Some typical values of the bandgap are 0 eV for UFe2Ge2 and 0 eV for UIr3B2.